When Mg2SiO4 (Fd-3m, ringwoodite (γ, spinel), 298 K) is measured, the bulk modulus is 185 GPa.

When MgSiO3 (R-3, ilmenite, isothermal, 300 K) is measured, the bulk modulus is 212 GPa.